Values from experiment

Q: What core-level binding energy has been measured for Yb2O3 (4d5/2, for Yb)?
A: 186 eV.

Q: What core-level binding energy has been measured for PbF2 (4f7/2, for Pb)?
A: 138.5 eV.